When YBa2Cu3O7 is measured, the valence band width is 4.8 eV.

When Mg (occupied conduction band width (Fermi energy), approximate) is measured, the valence band width is 6.1 eV.

When GaN (P63mc, wurtzite, top valence band) is measured, the valence band width is 7 eV.

Researchers measured TiO2 (I41/amd, anatase, O 2p band) and found that its valence band width is 4.7 eV.

When Be (occupied bandwidth (Fermi energy)) is measured, the valence band width is 11.9 eV.

Researchers measured C (Fd-3m, diamond, surface-sensitive measurement) and found that its valence band width is 21 eV.

Researchers measured GaP and found that its valence band width is 13.2 eV.

Researchers measured C (Fd-3m, diamond) and found that its valence band width is 24.2 eV.